Laboratory data

Measurements on PbTe (direct, thermal gap, extrapolated to zero pressure, Hall effect and resistivity, 298 K) yield a band gap of 0.29 eV.
By experiment, one obtains for PbO (Pbcm, β-PbO massicot, orthorhombic) a band gap of 2.7 eV.
Measurements on RuGa2 yield a band gap of 0.42 eV.
By experiment, one obtains for AlSb (indirect, to X, 300 K) a band gap of 1.61 eV.
Measurements on As2Se3 yield a band gap of 2.1 eV.
Measurements on RbF (Fm-3m, rocksalt, direct, Γ15(3/2)-Γ1 interband threshold, optical absorption, 80 K) yield a band gap of 10.5 eV.
By experiment, one obtains for GaN (P63mc, wurtzite, approximate, 298 K) a band gap of 3.45 eV.
By experiment, one obtains for GaN (film, thick relaxed film) a band gap of 3.44 eV.
Measurements on Al0.72Ga0.28N (film, direct, extrapolated from squared intensity, EELS) yield a band gap of 5.05 eV.
Measurements on ZnS (rounded value) yield a band gap of 4.0 eV.
Measurements on SnO2 (film, undoped) yield a band gap of 3.6 eV.
By experiment, one obtains for AlAs (indirect, 298 K) a band gap of 2.1 eV.
Measurements on Li2SnS3 (monoclinic) yield a band gap of 2.38 eV.
By experiment, one obtains for CdSb (0 K) a band gap of 0.57 eV.
Measurements on CdS (low temperature, exciton energy plus binding energy, exciton spectroscopy) yield a band gap of 2.58 eV.
Measurements on VO2 (298 K) yield a band gap of 0.6 eV.